Experimental results

[measured] LiNbO3 (clamped, congruent, 0.625 mol% ZrO2, along a, 298 K): static permittivity = 61
[measured] Si3N4 (ceramic, pure dense): static permittivity = 7.5
[measured] CdTe (F-43m, zincblende, 300 K): static permittivity = 10.3
[measured] Li3AlB2O6 (ceramic, at 17.4 GHz, sintered at 775 C): static permittivity = 5.4
[measured] Ba2NaNb5O15 (orthorhombic, along b): static permittivity = 228
[measured] Ta2O5 (approximate value): static permittivity = 30
[measured] LiNbO3 (clamped, constant strain, in the basal plane): static permittivity = 43.9
[measured] Ba3Co0.7Zn0.3Nb2O9 (ceramic, complex perovskite, microwave, about 6.5 GHz): static permittivity = 33.5